Reported measurements

## AgI (α, for Ag, 418 to 493 K)
Measured results
diffusion prefactor D0: 0.00016 cm²/s

## Ti (Im-3m, β, self-diffusion, for Ti, 1172 to 1813 K)
Measured results
diffusion prefactor D0: 0.000358 cm²/s

## Nb (dilute, for C, 408 to 548 K)
Measured results
diffusion prefactor D0: 0.004 cm²/s

## InSb (self-diffusion, shallow part of profile, for Sb)
Measured results
diffusion prefactor D0: 3.1e+13 cm²/s